Values from experiment

When NiO (Fm-3m, rock-salt) is measured, the density is 6.82 g/cm³.